Values from experiment

[experimental] Si (maximum, for Cu, 1573 K): solid solubility = 1.5e+18 per cm³
[experimental] Si (for O, 1111 K): solid solubility = 1.4e+16 per cm³
[experimental] Si (maximum, equilibrium solubility limit, for Ga): solid solubility = 4.5e+19 per cm³
[experimental] SiC (4H, maximum, for N): solid solubility = 2e+20 per cm³
[experimental] SiC (P63mc, (0001) face, 6H, silicon face, for B, 2273 K): solid solubility = 6e+19 per cm³
[experimental] LiNbO3 (surface concentration, z-cut, for Yb, 1273 K): solid solubility = 1.15e+20 per cm³
[experimental] Si (at the melting point, for C, 1687 K): solid solubility = 3e+17 per cm³
[experimental] Si (maximum, for Ag): solid solubility = 5e+17 per cm³
[experimental] Si (intrinsic at diffusion temperature, for Ni, 1473 K): solid solubility = 6.9e+17 per cm³
[experimental] Si (maximum, for Co): solid solubility = 3e+16 per cm³
[experimental] Ge (conflicting reports, for Cd): solid solubility = 2e+18 per cm³
[experimental] Si (maximum, for C, 1693 K): solid solubility = 5e+17 per cm³
[experimental] Si (maximum equilibrium (retrograde) solubility, for Al): solid solubility = 2e+19 per cm³
[experimental] SiC (P63mc, 6H, maximum, above 2500 C, for B): solid solubility = 2.5e+20 per cm³
[experimental] Si (maximum, for Fe): solid solubility = 3e+16 per cm³
[experimental] Si (maximum, for Sn): solid solubility = 5e+19 per cm³
[experimental] Si (for P, 1373 K): solid solubility = 1.1e+21 per cm³
[experimental] SiC (4H, maximum, approximate, for N): solid solubility = 5e+20 per cm³
[experimental] SiC (P63mc, 6H, at above 2500 C, for Ho): solid solubility = 6e+16 per cm³
[experimental] SiC (P63mc, 4H, maximum, grown by modified Lely method, for N): solid solubility = 5e+20 per cm³
[experimental] Si (for Zn, 1373 K): solid solubility = 1e+16 per cm³
[experimental] GaAs (LPE-grown, p-type, for Si, 1023 to 1129 K): solid solubility = 6e+18 per cm³
[experimental] Si (for S, 1473 K): solid solubility = 2.5e+17 per cm³
[experimental] Si (maximum, for B): solid solubility = 5e+20 per cm³
[experimental] Si (for O): solid solubility = 2.7e+18 per cm³
[experimental] Si (substitutional, at the melting point, approximate, for C): solid solubility = 4e+17 per cm³
[experimental] Ge (for Zn, 1073 K): solid solubility = 5e+18 per cm³
[experimental] Si (maximum, at the melting point, substitutional carbon, for C): solid solubility = 3.5e+17 per cm³
[experimental] Si (for C, 1673 K): solid solubility = 4e+17 per cm³
[experimental] Ge (maximum, for Pb, 1143 K): solid solubility = 5.6e+17 per cm³